LiCl (standard enthalpy) by measurement -> formation enthalpy -409 kJ/mol
HfSi (298 K) by measurement -> formation enthalpy -142 kJ/mol